Measured properties

composition & method & Pockels coefficient [pm/V] \\
\hline
Ba2NaNb5O15 (at 632.8 nm, r33, unclamped) & experiment & 56 \\
Ba2NaNb5O15 (point group mm2, r42, clamped) & experiment & 79 \\
KH2AsO4 (paraelectric, point group -42m, r41, unclamped) & experiment & 12.5 \\
LiTaO3 (at 633 nm, r33, congruent composition) & experiment & 30.5 \\
Ba2(K0.9Na0.1)Nb5O15 (effective r_c = (n3/n1)^3 r33 - r13, unclamped) & experiment & 52 \\
Ba2NaNb5O15 (at 633 nm, orthorhombic, r51, low frequency (0 MHz)) & experiment & 90 \\
Pb0.92La0.08(Zr0.4Ti0.6)0.98O3 (ceramic, effective r_c) & experiment & 102 \\
KNbO3 (orthorhombic, r51) & experiment & 105 \\
CdS (r13, unclamped) & experiment & 1.1 \\
Ba2NaNb5O15 (point group mm2, r13, unclamped) & experiment & 15 \\
LiNbO3 (at 633 nm, r33, 298 K) & experiment & 32.2 \\
GaAs (at 1150 nm, largest component) & experiment & 1.43 \\
NH4H2PO4 (tetragonal, point group -42m, r41, magnitude (sign negative)) & experiment & 23.1 \\
ZnGeP2 (at 3391.3 nm, r41, clamped, 298 K) & experiment & 1.6 \\
CdS (greenockite, r33, clamped) & experiment & 2.4 \\
BaTiO3 (perovskite, r33) & experiment & 100 \\
LiTaO3 (at 550 nm, r33, 300 K) & experiment & 30.3 \\
LiNbO3 (R3c, r33, unclamped, corrected for piezoelectric strain) & experiment & 33.8 \\
CdS (at 10600 nm, hexagonal (6mm), r51) & experiment & 1.7 \\
ZnTe (at 590 nm, r41) & experiment & 4.2 \\
K0.95Li0.05Ta0.4Nb0.6O3 (at 633 nm, tetragonal, effective r_c = r33 - (no/ne)^3 r13, low frequency, 298 K) & experiment & 260.1 \\
InP (F-43m, at 1064 nm, zincblende, r41, clamped) & experiment & -1.34 \\
LiNbO3 (at 1150 nm, r22, unclamped) & experiment & 5.4 \\
CuCl (at 540 nm, r41, clamped) & experiment & 1.6 \\
ZnS (F-43m, zincblende) & experiment & 1.5 \\
LiNbO3 (trigonal 3m, r22) & experiment & 3.4 \\
BaTiO3 (at 633 nm, r51, clamped) & experiment & 820 \\
GaP (at 683 nm, cubic (-43m), r41, clamped) & experiment & -0.97 \\
LiNbO3 (at 633 nm, r33, adiabatic, about 10 kHz) & experiment & 30.9 \\
SiO2 (at 632.8 nm, quartz, r41) & experiment & 0.19 \\
LiIO3 (at 633 nm, r13) & experiment & 4.1 \\
KH2PO4 (at 500 nm, r63, unclamped, 298 K) & experiment & -9.2 \\